Q: What density has been measured for TiO2 (Pbca, brookite)?
A: 4.133 g/cm³.

Q: What density has been measured for Ca5(PO4)3(OH) (hydroxylapatite, natural mineral, Holly Springs)?
A: 3.21 g/cm³.

Q: What density has been measured for CaB3O5(OH) (P21/c, fabianite, calculated from lattice constants)?
A: 2.788 g/cm³.

Q: What density has been measured for Ca3Al2Si3O12 (Ia-3d, garnet)?
A: 3.6 g/cm³.

Task: give the experimental result for Tb (Cmcm, α', orthorhombic, α'Dy type, low-temperature phase, below room temperature).
Answer: density 8.219 g/cm³

Task: give the experimental result for As20Se80 (amorphous).
Answer: density 4.46 g/cm³

Q: What density has been measured for Ge3Li2ZnO8 (ordered spinel)?
A: 5.11 g/cm³.

Task: give the experimental result for FeCO3 (siderite, approximate, natural mineral).
Answer: density 3.85 g/cm³

Task: give the experimental result for CaF2 (Mn-doped, thermoluminescent dosimeter material, solid).
Answer: density 3.18 g/cm³

Task: give the experimental result for KCl (cubic, 240 K).
Answer: density 1.9987 g/cm³

Task: give the experimental result for CuSiO3(H2O) (dioptase, specific gravity).
Answer: density 3.31 g/cm³

Task: give the experimental result for TiSi2.
Answer: density 4.12 g/cm³